Values from experiment

compound & method & cohesive energy [kJ/mol] \\
\hline
In (bulk heat of sublimation) & experiment & 243 \\